Forbidden gap
- Bi₂Sn₂O₇: 2.75 eV
- Sr0.5Rb0.5BiO3: 0 eV